Experimental results

- Ta (bcc): heat capacity (measured) 6.08 cal/(mol K)
- Ti (α, 298.16 K): heat capacity (measured) 6 cal/(mol K)
- NaClO3 (301 K): heat capacity (measured) 23.87 cal/(mol K)
- Ca3N2 (293 K): heat capacity (measured) 26.89 cal/(mol K)
- Tm (298 K): heat capacity (measured) 6.458 cal/(mol K)
- Be3N2 (298.15 K): heat capacity (measured) 15.43 cal/(mol K)
- AlN (298 K): heat capacity (measured) 7.75 cal/(mol K)
- Cr (298.16 K): heat capacity (measured) 5.55 cal/(mol K)
- As (α, 298 K): heat capacity (measured) 5.913 cal/(mol K)
- Fe (alpha (bcc), 99.9+% purity, 298 K): heat capacity (measured) 5.98 cal/(mol K)
- NH4CN (298 K): heat capacity (measured) 32 cal/(mol K)
- C (graphite, 298 K): heat capacity (measured) 2 cal/(mol K)
- MnF2 (298 K): heat capacity (measured) 16.24 cal/(mol K)
- ZnSO4(H2O)7 (282 K): heat capacity (measured) 93.66 cal/(mol K)
- IrBr3 (298 K): heat capacity (measured) 25.169 cal/(mol K)
- K2Zn(CN)4 (mean over the temperature range, 287 to 319 K): heat capacity (measured) 57.5 cal/(mol K)
- Ca2Al2SiO7 (gehlenite, 298 K): heat capacity (measured) 46.803 cal/(mol K)
- Ge (298 K): heat capacity (measured) 5.582 cal/(mol K)
- AuSn (298 K): heat capacity (measured) 12.263 cal/(mol K)
- W (Zwikker series, 300 K): heat capacity (measured) 5.9 cal/(mol K)
- Cs2CO3 (298.15 K): heat capacity (measured) 29.6 cal/(mol K)
- HfB2 (293 K): heat capacity (measured) 11.89 cal/(mol K)
- Sn (metallic, mean over 0-100 C, 273 to 373 K): heat capacity (measured) 6.59 cal/(mol K)
- ZnSO4(H2O) (298 K): heat capacity (measured) 35 cal/(mol K)